Experimental results

[experimental] Si (P63/mmc, Si-VII, hcp, to Si-X (fcc)): transition pressure = 79 GPa
[experimental] CuLaO2 (R-3m, polycrystal, delafossite, rhombohedral, to unidentified lower-symmetry phase): transition pressure = 1.8 GPa
[experimental] KI (Fm-3m, rocksalt (B1), to CsCl (B2) structure, 298 K): transition pressure = 1.88 GPa
[experimental] Bi2MoO6 (second pressure-induced transition, approximate, from the intermediate high-pressure phase): transition pressure = 7 GPa
[experimental] CaCO3 (CaCO3-III, to CaCO3-VI, approximate, 298 K): transition pressure = 15 GPa
[experimental] Si (Si VI, to hcp (Si VII), on compression): transition pressure = 42 GPa
[experimental] Se (trigonal, Se-I, to Se-II): transition pressure = 14 GPa
[experimental] CdSe (Fm-3m, powder, NaCl, to Cmcm structure): transition pressure = 27 GPa
[experimental] Fe (bcc, to hcp (epsilon), shock-induced): transition pressure = 13 GPa
[experimental] CeGa2 (P6/mmm, AlB2 type, to hP3-UHg2 type, 298 K): transition pressure = 16 GPa
[experimental] Pr (Ibam, oI16, to oS4 alpha-uranium type): transition pressure = 20.5 GPa
[experimental] NaClO3 (between phases II and IV, 408 K): transition pressure = 2.7527 GPa
[experimental] P (black, orthorhombic, to arsenic-type structure, onset; phases coexist to about 6.5 GPa): transition pressure = 4 GPa
[experimental] Cs (Im-3m, bcc, to unspecified high-pressure phase, approximate): transition pressure = 2.2555 GPa
[experimental] SiO2 (quartz, to coesite, 1300 K): transition pressure = 3.12 GPa
[experimental] Fe (Im-3m, α (bcc), to ε (hcp), approximate, 298 K): transition pressure = 13 GPa
[experimental] Li4Ti5O12 (spinel, to amorphous, irreversible, on loading): transition pressure = 27 GPa
[experimental] Ce (Fm-3m, γ, fcc, 303 K): transition pressure = 0.7453 GPa
[experimental] KCl (Fm-3m, rocksalt (B1), to CsCl (B2) structure, 298 K): transition pressure = 2.1 GPa
[experimental] Se (hexagonal, to SeII): transition pressure = 14 GPa
[experimental] Fe2SiO4 (spinel, dissociation to wustite + stishovite, 1000 to 1600 K): transition pressure = 17.3 GPa
[experimental] Nd (hR24, to hP3): transition pressure = 35 GPa
[experimental] Ca (tP8, to oC8, 298 K): transition pressure = 143 GPa
[experimental] Er (P63/mmc, hP4-La, to hR24-Pr type, 298 K): transition pressure = 58 GPa
[experimental] Fe3O4 (Fd-3m, magnetite, inverse spinel, to h-Fe3O4 (Pbcm), sluggish): transition pressure = 21.8 GPa
[experimental] Si (Fd-3m, diamond cubic, to tI4 structure): transition pressure = 12 GPa
[experimental] Tb2O3 (Ia-3, C-type, to B-type monoclinic, on compression): transition pressure = 7 GPa
[experimental] MnO2 (P42/mnm, rutile, to CaCl2 type): transition pressure = 0.3 GPa
[experimental] CsBr (Pm-3m, CsCl type, to structure with coordination above 8): transition pressure = 53 GPa
[experimental] TbPO4 (I41/amd, zircon, to lower-symmetry structure, likely monoclinic; irreversible; increasing pressure): transition pressure = 9.5 GPa
[experimental] Zn0.888Be0.112Se (F-43m, zinc blende, to rock salt (metallic), onset, increasing pressure, 298 K): transition pressure = 19.5 GPa
[experimental] NaNO2 (423 K): transition pressure = 1.6671 GPa